Experimental results

CsCdSmSe3 ((010) face) by measurement -> band gap 2.47 eV
Ag0.005Sn0.995S (polycrystal, 0.5 at.% Ag doped) by measurement -> band gap 1.18 eV
GaAs by measurement -> band gap 1.34 eV
(In0.74Ga0.26)2O3 (film) by measurement -> band gap 4.05 eV
ZrS2 (P-3m1, 1T) by measurement -> band gap 1.68 eV
Ga0.52In0.48P (film, partially CuPt-ordered epilayer on GaAs(001), 10° offcut to [111]A, photoluminescence excitation, 5 K) by measurement -> band gap 2.01 eV
In0.48Ga0.52P (approximate value) by measurement -> band gap 1.9 eV
GaSb (F-43m, zincblende, low temperature) by measurement -> band gap 0.81 eV
AlN (P63mc, wurtzite, direct, optical absorption, 77 K) by measurement -> band gap 6.23 eV
CuAlSe2 (approximate) by measurement -> band gap 2.7 eV
AgGaS2 (direct) by measurement -> band gap 2.7 eV
Cu3SbSe4 (I-42m, direct, approximate) by measurement -> band gap 0.3 eV
SnSe (orthorhombic, distorted NaCl, indirect, 300 K) by measurement -> band gap 0.9 eV
SiC (α, indirect, 0 K) by measurement -> band gap 3.1 eV
TlGaTe2 (indirect) by measurement -> band gap 1.2 eV
GaAs0.6P0.4 (direct) by measurement -> band gap 1.8 eV
CdS (F-43m, zincblende, direct, 300 K) by measurement -> band gap 2.46 eV
SiC (F-43m, β, sphalerite, 298 K) by measurement -> band gap 2.3 eV
SrBi2O6 (P-31m, PbSb2O6 type) by measurement -> band gap 1.93 eV
PbSe (direct, 77 K) by measurement -> band gap 0.18 eV
WO3 (film, reactively sputtered) by measurement -> band gap 2.6 eV
Si (approximate) by measurement -> band gap 1.15 eV
CuISe3 (film, photoelectrochemically grown on InSe, photoreflectance) by measurement -> band gap 1.98 eV
LiCl (minimum gap) by measurement -> band gap 9.4 eV